composition & method & refractive index \\
\hline
LiGd(MoO4)2 (I41/a, approximate, about 2% Nd-doped laser crystal) & experiment & 1.95 \\
Sb2S3 (film, near-IR) & experiment & 2.7 \\
Co(NH3)5Cl3 (greatest principal value) & experiment & 1.711 \\
PbS (at 193 nm, 298 K) & experiment & 0.95 \\
LiF (at 488 nm, 298 K) & experiment & 1.4 \\
Mg1.603Fe0.397SiO4 (Pnma, at 589 nm, olivine, natural crystal, Fe includes minor Mn, least principal value) & experiment & 1.6694 \\
HfO2 (film, at 616.8 nm) & experiment & 1.931 \\
H2O (ice, stated as averaged over solar spectrum, 265 K) & experiment & 1.309 \\
Sb2O3 (powder, pigment, average index) & experiment & 2.1 \\
PbMoO4 (I41/a, at 577 nm, along c) & experiment & 2.2814 \\
TiO2 (P42/mnm, at 589 nm, rutile, synthetic, least principal value) & experiment & 2.61 \\
Rb2UF6 (least principal value) & experiment & 1.473 \\